Reported measurements

- CsI (361 K): thermal conductivity (experimental) 0.938 W/(m K)
- Cd (polycrystal, 80 K): thermal conductivity (experimental) 106 W/(m K)
- CrN (Fm-3m, B1): thermal conductivity (experimental) 11.72 W/(m K)
- Y2SiO5 (along b, 88 K): thermal conductivity (experimental) 16 W/(m K)
- TiN: thermal conductivity (experimental) 17 W/(m K)
- GaN (298 K): thermal conductivity (experimental) 253 W/(m K)
- SiO2 (amorphous, 298 K): thermal conductivity (experimental) 1.5 W/(m K)
- Ag9TlTe5 (R-3c, rhombohedral): thermal conductivity (experimental) 0.22 W/(m K)
- H2O (ice, 200.15 K): thermal conductivity (experimental) 3.08 W/(m K)
- Na2HPO4(H2O)12 (solid phase): thermal conductivity (experimental) 0.5 W/(m K)
- Ni (99.9% pure, 373 K): thermal conductivity (experimental) 83 W/(m K)
- C (Fd-3m, polycrystal, diamond, 298 K): thermal conductivity (experimental) 540 W/(m K)
- Al (0.3% impurities, 293 K): thermal conductivity (experimental) 228 W/(m K)
- LiCaAlF6 (Ce- or Cr-doped laser crystal, along c, 298 K): thermal conductivity (experimental) 5.1 W/(m K)
- Mo: thermal conductivity (experimental) 127 W/(m K)
- SiC (ceramic, sintered, density 3.1 g/cm3, 298 K): thermal conductivity (experimental) 83.6 W/(m K)
- BeO (ceramic, 99.5% beryllia, 573 K): thermal conductivity (experimental) 121 W/(m K)
- MgO (periclase, 873 K): thermal conductivity (experimental) 11.2 W/(m K)
- AlN (ceramic, typical recommended value, 373 K): thermal conductivity (experimental) 140 W/(m K)
- Al2O3 (ceramic, refractory alumina, 873.2 K): thermal conductivity (experimental) 9.2 W/(m K)
- Y2O3 (Ia-3, bixbyite, 300 K): thermal conductivity (experimental) 13 W/(m K)
- Zn (200 K): thermal conductivity (experimental) 118 W/(m K)
- MoSi2 (tetragonal, 298 K): thermal conductivity (experimental) 58.6 W/(m K)
- Co (polycrystal, powder-rolled high-purity strip, 343 K): thermal conductivity (experimental) 115.9 W/(m K)